According to lab measurements, EuFe2(As0.87P0.13)2 (mean field at Fe site, above Eu ordering, partial magnetic volume fraction, for Fe, 40 K) has a hyperfine field of 4 T.
According to lab measurements, Ca2Fe2O5 (tetrahedral A site, for Fe) has a hyperfine field of 50 T.
In the laboratory, Mg0.8Y0.2Fe1.933O4 (powder, spinel, tetrahedral A site, average of distribution, fine-grained sol-gel powder, for Fe, 10 K) shows a hyperfine field of 51 T.
According to lab measurements, CoGa1.7Fe0.3O4 (Fd-3m, spinel, octahedral B site, mean value, zero applied field, low temperature, for Fe) has a hyperfine field of 52 T.
In the laboratory, Dy(Fe0.7Co0.3)2 (Fd-3m, C15 Laves, average over Fe sites, for Fe, 4.2 K) shows a hyperfine field of 25 T.
According to lab measurements, Fe (α, for Fe, 298 K) has a hyperfine field of 33 T.
According to lab measurements, Fe2O3 (α (haematite), sextet, for Fe, 300 K) has a hyperfine field of 51 T.
In the laboratory, Fe0.68Al0.17Si0.15 (powder, bcc disordered, mean of distribution, mechanically alloyed 12 h, nanocrystalline, for Fe) shows a hyperfine field of 17 T.
According to lab measurements, Fe2TiO5 (powder, pseudobrookite, orthorhombic, second of two site distributions, site not assigned, for Fe, 25 K) has a hyperfine field of 38 T.
In the laboratory, Fe2.983O4 (powder, magnetite, tetrahedral Fe3+ site, cation-deficient, for Fe, 673 K) shows a hyperfine field of 36 T.
In the laboratory, Tb3Fe27Cr2 (polycrystal, site group 4 (Fe1, Fe11), for Fe, 4.2 K) shows a hyperfine field of 24 T.
In the laboratory, GdCo4B (6i site, first of two lines, for Co, 4.2 K) shows a hyperfine field of 8 T.
According to lab measurements, Dy3Fe27.4Cr1.6 (Fe site type 2, for Fe, 4.2 K) has a hyperfine field of 31 T.
According to lab measurements, Fe3Ge (ε, hexagonal, for Fe, 298 K) has a hyperfine field of 24 T.
According to lab measurements, Pr2Ba4Cu7O14.5 (powder, one of two inequivalent planar Cu sites, field 75 deg from EFG axis, for Cu, 1.7 K) has a hyperfine field of 7.1 T.
According to lab measurements, Fe2O3 (powder, hematite, mineral phase in soil sample, for Fe, 298 K) has a hyperfine field of 51 T.
In the laboratory, Lu2Fe14B (4e site, for Fe, 298 K) shows a hyperfine field of 28 T.
In the laboratory, Fe65Si35 (powder, bcc, mean of distribution, mechanically alloyed 50 h, nanocrystalline, for Fe, 298 K) shows a hyperfine field of 16 T.
In the laboratory, YCo3FeB (2c site, for Fe, 78 K) shows a hyperfine field of 17 T.
In the laboratory, Fe (Im-3m, film, bcc, bulk-like part of 6 nm layer on FeRh, after inducing exchange bias, for Fe) shows a hyperfine field of 33 T.
According to lab measurements, Fe3C (θ, cementite, distribution peak, carbide phase in polished steel surface, for Fe, 298 K) has a hyperfine field of 22 T.
In the laboratory, Fe2O3 (R-3c, polycrystal, hematite, at dilute 181Ta impurity on Fe site, for Ta, 369 K) shows a hyperfine field of 10 T.
In the laboratory, K2FeF5 (low-temperature saturation value, for Fe) shows a hyperfine field of 41 T.
According to lab measurements, Ir0.01Fe0.99 (at dilute 189Os from decay of 189Ir in iron matrix, weighted average, for Os) has a hyperfine field of 112 T.
In the laboratory, Fe2O3 (maghemite (γ), A (tetrahedral) site, for Fe, 80 K) shows a hyperfine field of 52 T.
According to lab measurements, Fe3C (cementite, surface contamination layer on annealed Fe-Si, for Fe, 298 K) has a hyperfine field of 21 T.
In the laboratory, Ni (very dilute Ir impurity in Ni host, field sign negative, for Ir, 4.2 K) shows a hyperfine field of 46 T.
In the laboratory, GdMnSi (dilute 119Sn impurity probe, for Sn, 5 K) shows a hyperfine field of 28 T.
In the laboratory, Fe2O3 (R-3c, powder, hematite, in milled and annealed mixture with perovskite, for Fe, 298 K) shows a hyperfine field of 51 T.
According to lab measurements, Fe2O3 (γ (maghemite), octahedral Fe3+, for Fe, 298 K) has a hyperfine field of 50 T.
In the laboratory, Fe2O3 (R-3c, hematite, natural sample, slightly Al-substituted, for Fe, 298 K) shows a hyperfine field of 52 T.
According to lab measurements, Fe3O4 (magnetite, Fe site with isomer shift 1.15 mm/s, for Fe, 77 K) has a hyperfine field of 35 T.